formula	Vickers hardness (experimental) [GPa]
TiO2 (film, brookite, plasma-sprayed coating, 500 g load)	5.75
Ti	0.7
YbAl3 (polycrystal, hot-pressed)	4.81
WC	30
UO2 (approximate)	6.5
ZnSe (polycrystal)	1.1
Ce	0.275
ZrC (cubic, 300 to 700 K)	27
NaAl11O17 (β-Al2O3)	13.7
AlN (P63mc, wurtzite)	17.7
Hf (P63/mmc, hcp)	1.76
(ZrO2)0.98(Y2O3)0.02 (ceramic, hot pressed 1500 C 6 min, 99.2% dense, minor Al2O3)	12.2
Cr2GeC (polycrystal, 211 MAX phase, load 200 N, grain size 20 um)	2.5
BaSnO3 (ceramic, cubic)	5
(ZrO2)0.97(Y2O3)0.03 (ceramic, tetragonal, hot isostatically pressed 3Y-TZP)	14
CrB2 (ceramic, hot pressed, fully dense)	16
AlN	12.05
Al2O3 (ceramic, purity >96%)	24.5
TiC ((100) face, Meyer hardness, 1.08 HV, load about 2 N)	25.92
Al2O3 (ceramic, hot-pressed)	18.4
Be (hcp, Meyer hardness, 1.08 HV, load about 2 N)	1.62
GaN	15.1
Zr0.25Hf0.75NiSn0.975Bi0.025 (polycrystal, half-Heusler, hot-pressed)	5.5
Al2O3 (sapphire)	22.5